In the laboratory, CuO (powder, PEG-assisted synthesis, calcined at 400 °C, 51 nm crystallites) shows a monoclinic angle β of 99.306 °.